formula	smallest direct gap (measured) [eV]
CdO (polycrystal, optical, degenerate n-type, annealed at 900 C, Burstein-shifted, photocurrent spectroscopy)	2.3
Si (Fd-3m, diamond)	3.2
Si (zone centre, Γ25' to Γ15)	3.2
In2S3 (β, tetragonal, spinel type)	2.0
FeSi2 (film, β, direct transition at Y point, photoreflectance, 77 K)	0.9
BiTeBr (absorption edge)	0.6
ScN (Fm-3m, rock-salt)	2.1
Mg2Si	2.2